Laboratory data

Y6Fe23 (Fm-3m, Th6Mn23 type, bulk magnetization) | measured | saturation moment per atom 1.49 μB
CoS2 (along [111], 2 K) | measured | saturation moment per atom 0.309 μB
Ga0.937Mn0.063N (P63mc, film, wurtzite, spontaneous moment per Mn, field perpendicular to c, 2 K) | measured | saturation moment per atom 0.0756 μB
Gd3Fe28.0Cr1.0 (C2/m, powder, 298 K) | measured | saturation moment per atom 1.02 μB
Nd0.5Ca0.5MnO3 (field-induced ferromagnetic phase above the metamagnetic transition, includes Nd moments, 4 K) | measured | saturation moment per atom 0.92 μB
Y3Fe4.7Zn0.3O11.7F0.3 (Ia-3d, garnet, 0 K) | measured | saturation moment per atom 0.175 μB
Co (Im-3m, film, bcc, metastable (110) film on GaAs(110)) | measured | saturation moment per atom 1.53 μB
La0.5Ba0.5CoO3 (perovskite) | measured | saturation moment per atom 0.38 μB
U3Sb4 (I-43d, Th3P4 type) | measured | saturation moment per atom 0.669 μB
TbAl1.79Ni0.21 | measured | saturation moment per atom 2.42 μB
SrRuO3 (Pnma, perovskite) | measured | saturation moment per atom 0.32 μB
TlNiF3 (6H hexagonal perovskite, 77 K) | measured | saturation moment per atom 0.084 μB
Fe0.945Pd0.055 (extrapolated to 0 K) | measured | saturation moment per atom 2.19 μB
PrNi3 | measured | saturation moment per atom 0.393 μB
Sr2FeMoO6 (film, double perovskite, film on SrTiO3(100), 4.2 K) | measured | saturation moment per atom 0.3 μB
MnSi (field-induced saturation, low temperature) | measured | saturation moment per atom 0.2 μB